Measured properties

As (gray) by measurement -> density 5.7 g/cm³
CdS (specific gravity) by measurement -> density 4.82 g/cm³
TaAl3 by measurement -> density 6.889 g/cm³
K2NaAlF6 (Pa-3, elpasolite) by measurement -> density 2.995 g/cm³